Pd5P2 (incongruent (peritectic)) | experimental | melting point 860 °C
H2SnCl6(H2O)6 | experimental | melting point 19 °C